neodymium monosulfide
Band gap: 0 eV

Li2Nd2Ti3O10
Band gap: 3.65 eV